Cu2Sn3S7 is characterized by a band gap of 0.93 eV. KGaSnS4 is a semiconductor. Its band gap is 2.1 eV. The conduction band of Cs2Ag2SnS4 lies 2.72 eV above its valence band. The accepted value for the band gap of Li2BaSnSe4 is 2.18 eV. For SrCdSnSe4, E_g = 1.54 eV. CsInSn2Se6 possesses a band gap of about 1.78 eV.